{"formula": "PbBi2Nb2O9 (Aurivillius)", "source": "experimental", "ferroelectric Curie temperature [°C]": 520}
{"formula": "Sr0.5Ba0.5Nb2O6", "source": "experimental", "ferroelectric Curie temperature [°C]": 120}
{"formula": "(PbSc0.5Ta0.5O3)0.55(PbTiO3)0.45 (approximate, morphotropic phase boundary composition)", "source": "experimental", "ferroelectric Curie temperature [°C]": 205}
{"formula": "CaBi5Ti4FeO18 (approximate)", "source": "experimental", "ferroelectric Curie temperature [°C]": 770}